Laboratory data

formula	density (experimental) [g/cm³]
Cu (electrolytic copper, from specific gravity, 293 K)	8.9
Mn (γ)	7.2
Cl2 (solid, solid at melting point, 172.17 K)	2
TlI (yellow rhombic)	7.1
W (773 K)	19
Cs (bcc, 293.2 K)	1.9
Pd78Si22 (amorphous, glass, 22.1 at% Si)	10
RbTlF4 (Pca21)	5.8
Cu2Cl(OH)3 (atacamite)	3.8
Au0.744Cu0.256	17
CaF2 (Fm-3m, fluorite)	3.2
HgI2 (β, orthorhombic, 400 K)	6.1
CsBr (initial density of shock specimen)	4.4
C (Fd-3m, diamond, gem quality, 293 K)	3.5
Ag2Te (hessite)	8.4
NaAlSi2O6 (jadeite, monoclinic)	3.4
PdO (P42/mmc)	8.2
CaTiSiO5 (titanite, from specific gravity)	3.5
SiO2 (quartz, printed as specific gravity, 298 K)	2.6
Ca3Be2(PO4)2(PO3OH)2(H2O)4 (P21/c, fransoletite)	2.5
AgHgSBr (orthorhombic, X-ray density)	6.6
Ca2P2O7 (P41, β)	3.1
CrP (electrolytic crystals, specific gravity, 300 K)	5.5
Ca3Al2O6(H2O)6 (cubic C3AH6)	2.5
Ca3Si(OH)6(CO3)(SO4)(H2O)12 (thaumasite, calculated from X-ray cell, 298 K)	1.9
Tl2O3 (vacancy-containing, oxygen-deficient sample, 273 K)	10
KAlSi3O8 (microcline, specific gravity of mineral)	2.6
NaBePO4 (beryllonite, theoretical, from unit cell)	2.8
ZnO (bulk)	5.6
(NH4)2Mg(MoO4)2(H2O)2 (P21/c, kröhnkite type)	2.6
PbCO3 (cerussite, specific gravity)	6.5
NiAs (273 K)	7.6